Reported measurements

compound	effective paramagnetic moment (lab-measured) [μB]
Rb2MoOCl5 (for Mo)	1.7
Sr2CoSbO6 (ordered double perovskite, for Co)	3.4
La12Fe57.5As41 (Pmmn, modified Curie-Weiss fit, for Fe)	1.1
Pr2(SO4)3(H2O)8 (mean moment at 300 K, for Pr, 300 K)	3.5
GdNi2 (cubic, for Gd)	7.9
Gd2(SO4)3(H2O)8 (for Gd)	7.9
Tb2O3 (for Tb)	9.6
PdF2 (TiO2 type, for Pd)	1.8
Gd (hexagonal, from Curie constant, for Gd)	8
FeGe (P6/mmm, hexagonal, for Fe)	3.2
NaO3 (per O3- radical anion, 250 K)	1.4
TbZnSi (P6/mmm, AlB2 type, for Tb)	9.7
CrCl2(NH3)2 (for Cr, 90 K)	4
U2Os3Al9 (Y2Co3Ga9 type, for U, along [100])	2.8
Bi25CoO40 (I23, powder, gamma-Bi2O3 type, for Co)	4.6
CoO (for Co)	4.9